Laboratory data

formula	elastic constant C33 (lab-measured) [GPa]
Mg (hexagonal, 298 K)	61.5
CaSO4(H2O)2 (gypsum, 298 K)	72.6
Sb (298 K)	42.73
SiO2 (quartz, trigonal, 298 K)	105.75
SiO2 (P42/mnm, stishovite)	775
CoSO4(H2O)7 (monoclinic, unique axis along z)	37.8
La1.86Sr0.14CuO4 (297 K)	204
AlN (film)	395
ZnO (hexagonal 6 mm, 298 K)	209
Sn (tetragonal, adiabatic, 288 K)	95.5
Be (P63/mmc, hcp, 298 K)	354.2
Mg2SiO4 (forsterite, 1200 K)	206.1
Fe2SiO4 (fayalite, 440 K)	228.5
AlN (film, sputtered c-axis-oriented polycrystalline film)	410
Er (P63/mmc, hcp, 298 K)	85.5
Co2SiO4 (500 K)	227.4
H2O (ice I, hexagonal, adiabatic)	14.9
Zn (hexagonal, 293 K)	61
LiNbO3 (constant electric field)	241.18
Al2O3 (900 K)	473.58
Li2GeO3 (293 K)	150
(Pb0.94Sr0.06)(Ti0.47Zr0.53)O3 (ceramic, poled ceramic, constant field)	115
BaTiO3 (tetragonal)	147.9
KNbO3 (constant electric field, 298 K)	245